Measured properties

Experiments find that HfC (50 g load) has a Vickers hardness of 26 GPa.

Experiment gives Ta2AlC (polycrystal, 211 MAX phase, load 50 N, grains 15 um diameter, 3 um wide) a Vickers hardness of 4.4 GPa.

Experiment gives Ti3AlC2 (polycrystal, hot pressed, contains 4.2 wt% TiC) a Vickers hardness of 6.47 GPa.

Experiment gives W2B5 a Vickers hardness of 26.5 GPa.

Experiment gives TiC (ceramic, micro-hardness) a Vickers hardness of 20 GPa.

Experiments find that BN (F-43m, (111) face, cubic, indent orientation B, 1.96 N load, corrected for indenter elastic deformation) has a Vickers hardness of 48.2 GPa.

Experiments find that Al2O3 (ceramic, 99.8% dense, grain size 0.31 um) has a Vickers hardness of 20.8 GPa.

Experiment gives SiC (ceramic, typical engineering ceramic) a Vickers hardness of 25 GPa.

Experiments find that AlN (ceramic, 3 wt% Y2O3 sintering additive, spark plasma sintered, 99.27% dense, HV1, 298 K) has a Vickers hardness of 12.89 GPa.

Experiment gives SiC a Vickers hardness of 29 GPa.

Experiment gives Fe50Ni33B17 (amorphous, initial amorphous state before annealing, microhardness) a Vickers hardness of 8.71 GPa.

Experiment gives Ge ((111) face, Meyer hardness, 1.08 HV) a Vickers hardness of 7.776 GPa.

Experiment gives Al23O27N5 (ceramic, γ-AlON (spinel), HV10, hot pressed at 1850 C, 0.5 wt% Y2O3 additive, 3.67 g/cm3) a Vickers hardness of 14.97 GPa.

Experiment gives Cr (Im-3m, bcc, Meyer hardness, 1.08 HV) a Vickers hardness of 1.404 GPa.

Experiment gives BN (F-43m, (001) face, cubic, 1.96 N load, corrected for indenter elastic deformation, along <100>) a Vickers hardness of 49.4 GPa.

Experiments find that Hf0.25Zr0.25Ta0.25Ti0.25C (ceramic) has a Vickers hardness of 25.7 GPa.